Measured properties

Measurements on Eu2GeS4 (monoclinic) yield a monoclinic angle β of 108 °.
By experiment, one obtains for Pb5Sb8S17 (plagionite) a monoclinic angle β of 107 °.
By experiment, one obtains for CuO (tenorite) a monoclinic angle β of 99 °.
By experiment, one obtains for KF(HF)2.5 (173 K) a monoclinic angle β of 102 °.
Measurements on Be2PO4(OH)(H2O)4 (moraesite) yield a monoclinic angle β of 98 °.
Measurements on Fe11S12 (pyrrhotite-6C, monoclinic) yield a monoclinic angle β of 90 °.
Measurements on Nd(OH)2Cl (1s monoclinic) yield a monoclinic angle β of 113 °.
By experiment, one obtains for NaFeSO4F (monoclinic) a monoclinic angle β of 114 °.
By experiment, one obtains for CaScAlSiO6 (powder, clinopyroxene, doped with 0.08 Tb3+ and 0.01 Sm3+ per formula unit) a monoclinic angle β of 106 °.
By experiment, one obtains for Zn4V2O9 a monoclinic angle β of 119 °.
By experiment, one obtains for (NH4)2CrO4 (monoclinic) a monoclinic angle β of 115 °.
Measurements on MgK2(PO3)4 yield a monoclinic angle β of 103 °.